PrMo6S8 is a metal, with no band gap. Molybdenum(IV) telluride has a band gap of around 1.0 eV. OsMo is a metallic conductor, and has no band gap. ErMo6S8 is a metal, with no band gap.